- Er (P63/mmc, hcp (A3), in the basal plane, 297 K): linear thermal expansion coefficient (experimental) 7.9 10⁻⁶/K
- Au: linear thermal expansion coefficient (experimental) 14.04 10⁻⁶/K
- C (amorphous, glassy carbon, 800 K): linear thermal expansion coefficient (experimental) 3.6 10⁻⁶/K
- AgBr (cubic): linear thermal expansion coefficient (experimental) 35 10⁻⁶/K
- Bi (133 to 290 K): linear thermal expansion coefficient (experimental) 12.97 10⁻⁶/K
- Al2O3 (ceramic, 99% alumina ceramic, 298 to 373 K): linear thermal expansion coefficient (experimental) 5.9 10⁻⁶/K
- KBr (Fm-3m, NaCl structure, 100 K): linear thermal expansion coefficient (experimental) 29.3 10⁻⁶/K
- BeO (ceramic, 99.5% pure): linear thermal expansion coefficient (experimental) 7.8 10⁻⁶/K
- GaSb (polycrystal, 159 K): linear thermal expansion coefficient (experimental) 5.08 10⁻⁶/K
- Y3Al5O12 (1073 K): linear thermal expansion coefficient (experimental) 7.62 10⁻⁶/K
- (La0.8Sr0.2)0.95Ni0.2Fe0.8O3 (ceramic, perovskite, oxygen-deficient (3-delta), 298 to 1073 K): linear thermal expansion coefficient (experimental) 10.47 10⁻⁶/K
- Al2O3 (R-3c, sapphire, along a, 700 to 750 K): linear thermal expansion coefficient (experimental) 9.2 10⁻⁶/K